compound & method & superconducting temperature [K] \\
\hline
Pd1.5Te2 (P-3m1, C6) & experiment & 2.21 \\